Laboratory data

Q: What Curie temperature has been measured for CePd0.5Ni0.5 (Cmcm, CrB type)?
A: 10.3 K.

Task: give the experimental result for Sn2Mn2O7 (monoclinic).
Answer: Curie temperature 41 K

Task: give the experimental result for HoCo4B.
Answer: Curie temperature 409 K

Q: What Curie temperature has been measured for Rb2Cr8O16?
A: 295 K.

Task: give the experimental result for MnBi (P63/mmc, low-temperature phase, coincides with transformation to Mn1.08Bi).
Answer: Curie temperature 628 K

Task: give the experimental result for LaMnO3 (nonstoichiometric, 20% Mn4+).
Answer: Curie temperature 170 K

Task: give the experimental result for CoMnO3 (R-3, ilmenite).
Answer: Curie temperature 397 K

Q: What Curie temperature has been measured for Gd2Fe17 (P63/mmc, polycrystal, hexagonal, arc-melted and annealed, minor impurity phase present)?
A: 437 K.